## NH4MnCl3 (cubic, orthorhombically distorted below TN, G-type)
Experimental results
magnetic order: antiferromagnetic

## CoPt (P4/mmm, L1_0, atomically ordered)
Experimental results
magnetic order: ferromagnetic

## FeTe
Experimental results
magnetic order: antiferromagnetic

## BiMnO3
Experimental results
magnetic order: ferromagnetic

## Fe3Ge (Pm-3m, Cu3Au type)
Experimental results
magnetic order: ferromagnetic

## Ni2MnGa0.88Cu0.12 (polycrystal, D0_22 + 14M martensite)
Experimental results
magnetic order: ferromagnetic

## Er (P63/mmc, hcp, helical, net moment along c, below 19 K)
Experimental results
magnetic order: ferromagnetic

## HoNi0.64Ge2 (Cmcm, CeNiSi2 type)
Experimental results
magnetic order: antiferromagnetic

## Y0.976Gd0.024
Experimental results
magnetic order: antiferromagnetic

## Mn1.11Al0.89 (τ, tetragonal)
Experimental results
magnetic order: ferromagnetic

## DyFe2Si2
Experimental results
magnetic order: antiferromagnetic

## BiFeO3 (R3c, rhombohedrally distorted perovskite, incommensurate cycloidal spin structure)
Experimental results
magnetic order: antiferromagnetic